| Material | E_g (eV) |
|---|---|
| ZrNb6 | 0 |
| Ba0.5Sr0.5Nb2O6 | 3.4 |
| copper(II) niobate (CuNb2O6) | 1.9 |
| Pb2NbO2(SeO3)2Cl | 3.67 |
| niobium pentabromide | 2.0 |
| Nb3B4 | 0 |